Laboratory data

## PCl6I (P-421m, tetragonal)
Measured results
unit cell: a = 9.26 Å, c = 5.68 Å

## UB4 (P4/mbm, tetragonal)
Measured results
unit cell: a = 7.07 Å, c = 3.97 Å

## Pb2Ni3Se2 (trigonal)
Measured results
unit cell: c = 14.29 Å

## Rb3Tm2Br9 (R-3c, powder, Cs3Tl2Cl9 type)
Measured results
unit cell: a = 13.38 Å, c = 19.13 Å

## SiS2
Measured results
unit cell: a = 5.6 Å, b = 5.53 Å, c = 9.55 Å

## DyOOH (monoclinic)
Measured results
unit cell: a = 5.98 Å, b = 3.64 Å, c = 4.29 Å

## BiFeO3 (film, triclinic, pseudocubic cell, strained epitaxial film on (120) SrTiO3)
Measured results
unit cell: a = 3.96 Å, b = 4.01 Å, c = 3.91 Å

## EuOBr (P4/nmm, PbFCl type)
Measured results
unit cell: c = 7.97 Å

## NiCd5 (P-43m, NiCd5 type, primitive cubic gamma)
Measured results
unit cell: a = 9.79 Å

## NaSmSiO4 (I4/m)
Measured results
unit cell: a = 11.84 Å, c = 5.45 Å

## CdTe (F-43m, film, zinc blende)
Measured results
unit cell: a = 6.48 Å

## Ca4Al2O7(H2O)19 (α2 polytype)
Measured results
unit cell: a = 5.77 Å, c = 21.37 Å

## NaAlSi3O8 (plagioclase (albite), natural, triclinic)
Measured results
unit cell: a = 8.14 Å, b = 12.79 Å, c = 7.16 Å

## VN (Fm-3m, B1)
Measured results
unit cell: a = 4.14 Å

## BaTi2As2O
Measured results
unit cell: a = 4.05 Å, c = 7.27 Å

## FeTe (P63/mmc, NiAs type (B8))
Measured results
unit cell: a = 3.81 Å, c = 5.66 Å

## CaTiSiO5 (sphene)
Measured results
unit cell: a = 6.56 Å, b = 8.71 Å, c = 7.45 Å

## KGd(WO4)2 (wolframite type)
Measured results
unit cell: a = 10.65 Å, b = 10.37 Å, c = 7.58 Å

## Na2Mg3Al2Si8O22(OH)2 (glaucophane, 298 K)
Measured results
unit cell: a = 9.54 Å, b = 17.74 Å, c = 5.3 Å

## CoBr2 (P-3m1, CdI2 type (C6))
Measured results
unit cell: a = 3.7 Å, c = 6.13 Å

## (VOSO4)2H2SO4 (P42/mnm)
Measured results
unit cell: a = 8.97 Å, c = 15.59 Å

## La3Lu2Ga3O12 (Ia-3d)
Measured results
unit cell: a = 12.93 Å

## Cd0.63Hg0.37 (ω, tetragonal)
Measured results
unit cell: a = 3.96 Å, c = 2.85 Å

## Ni2P (P-62m, Fe2P type)
Measured results
unit cell: a = 5.86 Å

## EuF3 (hexagonal LaF3 type)
Measured results
unit cell: a = 6.92 Å, c = 7.09 Å

## NaCeSe2 (R-3m, α-NaFeO2 type, hexagonal axes)
Measured results
unit cell: a = 4.3 Å

## ZrC0.96 (298 K)
Measured results
unit cell: a = 4.69 Å

## Te(OH)6 (powder, monoclinic)
Measured results
unit cell: a = 6.5 Å, b = 9.32 Å, c = 11.39 Å

## DyB66 (Fm-3c, YB66 type, single-phase sample)
Measured results
unit cell: a = 23.44 Å

## Co2FeGa (Fm-3m, L2_1)
Measured results
unit cell: a = 5.74 Å

## Cr2Ca3(SiO4)3 (uvarovite)
Measured results
unit cell: a = 11.95 Å

## Ba3FeU2O9 (ordered perovskite)
Measured results
unit cell: a = 8.48 Å